Experimental results

Fe2O3 (γ, spinel type) by measurement -> unit cell a = 8.352 Å